## CuBr (F-43m, zinc blende (CuBr III), to tetragonal CuBr V, approximate)
Measured results
transition pressure: 45 kbar

## MnGeO3 (pyroxene, to ilmenite, 973 K)
Measured results
transition pressure: 25 kbar

## TeO2 (P41212, paratellurite, to orthorhombic P2_12_12_1, second-order, rounded value)
Measured results
transition pressure: 9 kbar

## KBr (Fm-3m, rock salt, to CsCl structure, 298 K)
Measured results
transition pressure: 17.4 kbar

## Cs (Fm-3m, Cs III (fcc), upper pressure limit of Cs III)
Measured results
transition pressure: 42.7 kbar

## Cs (first transition, V/V0 0.628 to 0.622, 298 K)
Measured results
transition pressure: 22.6 kbar

## Ce (to mixed-valence state)
Measured results
transition pressure: 8 kbar

## K2Hg(CN)4 (I, approximate, to phase resembling II, 298 K)
Measured results
transition pressure: 1.5 kbar

## H2O (ice I, to ice III, at triple point with liquid, 251.15 K)
Measured results
transition pressure: 2.07 kbar

## HgSe (to cinnabar (B9) structure)
Measured results
transition pressure: 15 kbar

## Sm0.80Yb0.20S (black semiconducting, to metallic phase, valence transition, increasing pressure)
Measured results
transition pressure: 7.5 kbar

## Si (shock-induced, along [111])
Measured results
transition pressure: 112 kbar

## InP (to metallic phase, n-type, increasing pressure, 298 K)
Measured results
transition pressure: 103.5 kbar

## PbTe (Pnma, orthorhombic, to CsCl type)
Measured results
transition pressure: 130 kbar

## BaTiO3 (tetragonal, ferroelectric to cubic paraelectric phase, 333 K)
Measured results
transition pressure: 10.4 kbar

## CrS (C2/c, monoclinic, to metallic phase, 298 K)
Measured results
transition pressure: 24 kbar